Reported measurements

Li2CO3 (298.15 K) was studied experimentally, and its formation enthalpy equals -290.64 kcal/mol.
As measured, Ba(ClO3)2 (298 K) is found to have a formation enthalpy of -184.4 kcal/mol.
As measured, CaAl4Si2O10(OH)2 (margarite) is found to have a formation enthalpy of -1489.8 kcal/mol.
Th(OH)4 ("soluble" form, 298 K) was studied experimentally, and its formation enthalpy equals -421.5 kcal/mol.
As measured, SO3 (γ, 298 K) is found to have a formation enthalpy of -109.34 kcal/mol.
As measured, (NH4)3AsO4(H2O)3 (298 K) is found to have a formation enthalpy of -516.6 kcal/mol.
As measured, BeCl2 (α') is found to have a formation enthalpy of -117.1 kcal/mol.
As measured, CaSiO3 (wollastonite, 298 K) is found to have a formation enthalpy of -383.2 kcal/mol.
BeCl2 (α, 298.15 K) was studied experimentally, and its formation enthalpy equals -117.3 kcal/mol.
AuCl (298 K) was studied experimentally, and its formation enthalpy equals -8.7 kcal/mol.
As measured, SiO2 (approximate value, 298 K) is found to have a formation enthalpy of -210 kcal/mol.
As measured, H2TeO3 (298 K) is found to have a formation enthalpy of -144.7 kcal/mol.
As measured, HfO2 (298 K) is found to have a formation enthalpy of -266 kcal/mol.
As measured, MoBr2 (298 K) is found to have a formation enthalpy of -62.4 kcal/mol.
As measured, CuSO4(NH3)5 (298 K) is found to have a formation enthalpy of -328.1 kcal/mol.
MnF3 (298.15 K) was studied experimentally, and its formation enthalpy equals -261 kcal/mol.
As measured, CsI (Pm-3m, CsCl type, 298 K) is found to have a formation enthalpy of -80.5 kcal/mol.
HgO was studied experimentally, and its formation enthalpy equals -21.1 kcal/mol.
CsPO3 (298 K) was studied experimentally, and its formation enthalpy equals -296.7 kcal/mol.
As measured, InN (298 K) is found to have a formation enthalpy of -4.2 kcal/mol.
As measured, SiO2 (α-quartz, 298 K) is found to have a formation enthalpy of -217.75 kcal/mol.
TiSi2 (298 K) was studied experimentally, and its formation enthalpy equals -42.9 kcal/mol.
As measured, PbSe (298 K) is found to have a formation enthalpy of -25.1 kcal/mol.
AgIO3 (298 K) was studied experimentally, and its formation enthalpy equals -42.02 kcal/mol.